{"formula": "In (tetragonal)", "source": "measured", "cohesive energy [kJ/mol]": 247.02}
{"formula": "Ge (standard enthalpy of atomisation)", "source": "measured", "cohesive energy [kJ/mol]": 377}
{"formula": "In", "source": "measured", "cohesive energy [kJ/mol]": 241.3}
{"formula": "Pt (enthalpy of atomisation)", "source": "measured", "cohesive energy [kJ/mol]": 565.3}